{"formula": "Ag3AsS3 (R3c, proustite)", "source": "lab-measured", "density [g/cm³]": 5.63}
{"formula": "MnO(OH) (manganite, from specific gravity)", "source": "lab-measured", "density [g/cm³]": 4.33}